Measured properties

By experiment, one obtains for SiO2 (α-quartz, right-handed quartz) a piezoelectric coefficient d26 of 4.6 pC/N.